Laboratory data

YbAu2Si2 (I4/mmm, powder, ThCr2Si2 type) by measurement -> unit cell a = 4.287 Å, c = 10.05 Å
ReAl6 (MnAl6 type, Ccmm setting) by measurement -> unit cell a = 6.59 Å, b = 7.61 Å, c = 9.02 Å
TaC (fcc) by measurement -> unit cell a = 4.46 Å
AgInMo15Se19 (R-3c, In2Mo15Se19 type, low temperature) by measurement -> unit cell a = 9.789 Å, c = 57.545 Å
NaTl (Fd-3m, B32) by measurement -> unit cell a = 7.448 Å
C60 (R-3m, 2D rhombohedral polymer) by measurement -> unit cell a = 9.22 Å, c = 24.6 Å
Cu2ZnSiS4 (α, orthorhombic) by measurement -> unit cell b = 6.398 Å
AlN (P63mc, film, wurtzite, epitaxial, sputtered at 800 C) by measurement -> unit cell a = 3.11 Å
PuTe (Fm-3m, NaCl type) by measurement -> unit cell a = 6.183 Å
CaO by measurement -> unit cell a = 4.812 Å
CsNa2(OH)3(H2O)6 by measurement -> unit cell a = 13.951 Å, b = 6.089 Å, c = 12.508 Å
ZnMn2O4 (tetragonal distorted spinel) by measurement -> unit cell a = 5.72 Å, c = 9.225 Å
Pr (Im-3m, β, bcc, high-temperature phase, 798 C to melting point) by measurement -> unit cell a = 4.13 Å
NaNbO3 (perovskite, cubic or pseudocubic cell) by measurement -> unit cell a = 3.9 Å
Cr5O12 by measurement -> unit cell c = 8.177 Å
Fe5N2 (siderazot) by measurement -> unit cell a = 2.74 Å, c = 4.39 Å